Experimental results

[lab-measured] Li0.45Fe2.52O4: Curie temperature = 808 K